Reported measurements

Fe (300 K) | experimental | standard entropy 27 J/(mol K)
CuCN (298.15 K) | experimental | standard entropy 90 J/(mol K)
MnS (298 K) | experimental | standard entropy 80 J/(mol K)
Os (P63/mmc, hcp, 298 K) | experimental | standard entropy 33 J/(mol K)
V (bcc, 298 K) | experimental | standard entropy 29 J/(mol K)
MgSO4 (298 K) | experimental | standard entropy 91 J/(mol K)
CsF (cubic, 298 K) | experimental | standard entropy 93 J/(mol K)
Nd (298 K) | experimental | standard entropy 72 J/(mol K)
Sb (rhombohedral, marked uncertain, 298 K) | experimental | standard entropy 46 J/(mol K)
ZnSO4(H2O) (monoclinic, 298 K) | experimental | standard entropy 146 J/(mol K)
Tm2O3 (298 K) | experimental | standard entropy 140 J/(mol K)
CaMgSi2O6 (diopside, 298.15 K) | experimental | standard entropy 143 J/(mol K)
As2Se3 (298.15 K) | experimental | standard entropy 195 J/(mol K)
ZnS (298 K) | experimental | standard entropy 59 J/(mol K)
KH2PO4 (tetragonal, 298 K) | experimental | standard entropy 135 J/(mol K)
SrBi2O4 (298.15 K) | experimental | standard entropy 206 J/(mol K)
GaAs | experimental | standard entropy 64 J/(mol K)
MgS (298 K) | experimental | standard entropy 50 J/(mol K)
Ag7TlS4 (298 K) | experimental | standard entropy 507 J/(mol K)
CuCl2 (crII, 298.15 K) | experimental | standard entropy 108 J/(mol K)
MnBr2 (trigonal, 298 K) | experimental | standard entropy 140 J/(mol K)
P (α white, 298.15 K) | experimental | standard entropy 41 J/(mol K)
PbSe (from cell data at 650-858 K, recalculated to 298.15 K, 298.15 K) | experimental | standard entropy 108 J/(mol K)
SnSe2 (298 K) | experimental | standard entropy 118 J/(mol K)
UB2 (298 K) | experimental | standard entropy 56 J/(mol K)
Na2SiO3 (rhombic, 298 K) | experimental | standard entropy 114 J/(mol K)
Cr2N | experimental | standard entropy 65 J/(mol K)
Ag2S (rhombic, 298 K) | experimental | standard entropy 146 J/(mol K)
CoCl2 (298 K) | experimental | standard entropy 106 J/(mol K)
Au(OH)3 (298 K) | experimental | standard entropy 190 J/(mol K)
CuN3 (298.15 K) | experimental | standard entropy 102 J/(mol K)
Mg3Si2O5(OH)4 (chrysotile, 298.15 K) | experimental | standard entropy 220 J/(mol K)